Experimental results

When Ag (enthalpy of atomization at 298 K, from standard state, 298 K) is measured, the cohesive energy is 284.9 kJ/mol.
Researchers measured Th (0 K) and found that its cohesive energy is 602.2 kJ/mol.
When Ca (standard enthalpy of formation of gaseous atoms) is measured, the cohesive energy is 179.3 kJ/mol.
Researchers measured U (atomisation enthalpy at 298 K, from standard state, 298 K) and found that its cohesive energy is 527 kJ/mol.
When LiH (atomisation enthalpy at 298 K, 298.15 K) is measured, the cohesive energy is 467.56 kJ/mol.
Researchers measured Na3PO4 (enthalpy of atomisation at 298.15 K, 298.15 K) and found that its cohesive energy is 3550.7 kJ/mol.
When Pb (enthalpy of atomization) is measured, the cohesive energy is 195 kJ/mol.
Researchers measured Au (Fm-3m, A1 (fcc), enthalpy of sublimation at 298 K, 298 K) and found that its cohesive energy is 368.2 kJ/mol.
Researchers measured Yb (fcc, sublimation enthalpy, 298 K) and found that its cohesive energy is 152.6 kJ/mol.
Researchers measured GaSb and found that its cohesive energy is 587 kJ/mol.
Researchers measured Bi (enthalpy of atomisation at 298 K, 298.15 K) and found that its cohesive energy is 207.1 kJ/mol.
When V (standard enthalpy of atomisation from the element's standard state, not 0 K energy) is measured, the cohesive energy is 517 kJ/mol.
When Dy is measured, the cohesive energy is 297 kJ/mol.
Researchers measured Tl (atomization enthalpy at 298 K, 298 K) and found that its cohesive energy is 181 kJ/mol.
When Mo (sublimation enthalpy to monatomic gas at 298 K, 298 K) is measured, the cohesive energy is 658.1 kJ/mol.
When Sn is measured, the cohesive energy is 301.7 kJ/mol.
When V (heat of sublimation) is measured, the cohesive energy is 540 kJ/mol.
When Sc (enthalpy of formation of monatomic gas at 298 K, 298 K) is measured, the cohesive energy is 379.1 kJ/mol.
When Cd (atomisation enthalpy at 298.15 K, 298.15 K) is measured, the cohesive energy is 112 kJ/mol.
Researchers measured Au (heat of sublimation at 25 C, 298 K) and found that its cohesive energy is 380 kJ/mol.
Researchers measured Nb (atomisation enthalpy at 25 C, 298 K) and found that its cohesive energy is 721.3 kJ/mol.
Researchers measured Mn (sublimation energy at 298 K, 298 K) and found that its cohesive energy is 281 kJ/mol.
Researchers measured Na (heat of atomization) and found that its cohesive energy is 107.3 kJ/mol.
Researchers measured Ir (enthalpy of atomisation at 298 K, 298 K) and found that its cohesive energy is 690 kJ/mol.
Researchers measured Al (enthalpy of atomisation) and found that its cohesive energy is 330.9 kJ/mol.
When K (enthalpy of atomisation) is measured, the cohesive energy is 89 kJ/mol.
Researchers measured Ga (standard enthalpy of atomization at 298 K, 298 K) and found that its cohesive energy is 277 kJ/mol.
When Fe (atomisation enthalpy at 298.15 K, 298 K) is measured, the cohesive energy is 416.3 kJ/mol.
When K (enthalpy of atomization) is measured, the cohesive energy is 89.2 kJ/mol.
Researchers measured Li (bcc, atomization enthalpy at 298 K, 298 K) and found that its cohesive energy is 160.8 kJ/mol.
Researchers measured Te (standard enthalpy of atomisation, from standard state) and found that its cohesive energy is 197 kJ/mol.
Researchers measured Cu (standard atomisation enthalpy at 298 K, 298 K) and found that its cohesive energy is 339 kJ/mol.